Values from experiment

Q: What refractive index has been measured for Ce2Pt3(CN)12(H2O)18 (at 589 nm, greatest principal value)?
A: 1.68.

Task: give the experimental result for Al2Be3Si6O18 (P6/mcc, at 589 nm, beryl, light green emerald, along c).
Answer: refractive index 1.5685